Measured properties

In the laboratory, AgMg (beta', 350 K) shows a bulk modulus of 64.8 GPa.

According to lab measurements, Zn (hcp) has a bulk modulus of 70 GPa.

In the laboratory, Ag (cubic, adiabatic, 298 K) shows a bulk modulus of 102 GPa.

In the laboratory, MgAl5.2O8.8 (Fd-3m, spinel, isothermal, 298 K) shows a bulk modulus of 199.9 GPa.

According to lab measurements, SiO2 (hexagonal, Reuss value from single-crystal elastic constants, 873 K) has a bulk modulus of 56.4 GPa.

According to lab measurements, KBr (Fm-3m, rock salt, isothermal, from single-crystal constants, 298 K) has a bulk modulus of 14.74 GPa.

According to lab measurements, FeAl2O4 (hercynite, spinel, adiabatic, 298 K) has a bulk modulus of 210.3 GPa.

In the laboratory, Pd80Si20 (amorphous) shows a bulk modulus of 180 GPa.

According to lab measurements, ZrO2 (cotunnite, high-pressure phase) has a bulk modulus of 332 GPa.

According to lab measurements, C (amorphous, film, ta-C, tetrahedral amorphous carbon, 88% sp3, hydrogen-free) has a bulk modulus of 334 GPa.

In the laboratory, MgO shows a bulk modulus of 154.4 GPa.

In the laboratory, BN (cubic) shows a bulk modulus of 382 GPa.

In the laboratory, C (amorphous, film, tetrahedral amorphous carbon (ta-C)) shows a bulk modulus of 330 GPa.

According to lab measurements, LiAlSi2O6 (P21/c, high-pressure P21/c clinopyroxene, high-pressure phase, K0 referred to zero pressure) has a bulk modulus of 119 GPa.

In the laboratory, Fe3O4 (Fd-3m, magnetite, isothermal) shows a bulk modulus of 181 GPa.

In the laboratory, TiO2 (P42/mnm, rutile, isothermal, Murnaghan-Birch fit, 298 K) shows a bulk modulus of 197 GPa.